Values from experiment

Ni (dilute, for Si) | lab-measured | diffusion prefactor D0 10.6 cm²/s